What is the bandgap of zirconium silicate (ZrSiO4)? It is 6.5 eV.

PtZr has a bandgap of 0 eV. It is a metal.

How wide is the bandgap in zirconium oxide? It's 5.8 eV.

OsZr is a metal, with no bandgap.